Values from experiment

LiI (for Li) | experimental | vacancy migration energy 0.43 eV
Fe (Im-3m, α (bcc), deduced from annealing stage III after irradiation) | experimental | vacancy migration energy 0.5 eV